| formula | bulk modulus [GPa], experimental |
|---|---|
| InSb | 43.3 |
| NiFe2O4 (Fd-3m, spinel) | 182 |
| Zr (P63/mmc, hcp) | 104 |
| Cu (from single-crystal elastic constants, 600 K) | 130.2 |
| ZnO (P63mc, wurtzite, low-temperature limit) | 139 |
| NaCl (polycrystal, compacted fine pure powder, 298 K) | 25.23 |
| C (Fd-3m, polycrystal, diamond, isotropic aggregate average computed from measured single-crystal constants, 300 K) | 442 |
| Al (293 K) | 74 |